compound & method & cohesive energy [kcal/mol] \\
\hline
Tb (atomization enthalpy at 298 K, 298 K) & experiment & 93 \\
K (sublimation enthalpy at 298 K, 298 K) & experiment & 22 \\
Al (heat of atomization, 300 K) & experiment & 78 \\
Ni (atomization enthalpy at 298 K, 298 K) & experiment & 103 \\
CdTe (four-coordinate structure) & experiment & 96 \\
Fe (enthalpy of atomization at 298.15 K, 298 K) & experiment & 100 \\
Zn (P63/mmc, hcp, sublimation enthalpy at 298 K, 298 K) & experiment & 31 \\
Na2O (atomization energy per formula unit) & experiment & 211 \\